Values from experiment

| composition | activation energy of diffusion [kJ/mol], measured |
|---|---|
| Nb (for C) | 159 |
| FeS (for Fe, 873 to 1223 K) | 86.2 |
| Al0.995Ag0.005 (chemical interdiffusion coefficient, for Ag, 773 to 868 K) | 120.6 |
| Pb (Fm-3m, fcc, for Pb) | 109 |
| Y (P63/mmc, α, hcp (A3), for Y, along c, 1173 to 1573 K) | 252.5 |
| Al2O3 (polycrystal, tritium, for H, 573 to 1473 K) | 129 |
| Hf (polycrystal, β, for O, 2088 to 2403 K) | 171.2 |
| Ta (above 273 K, H/Ta = 0.056, for H) | 13.51 |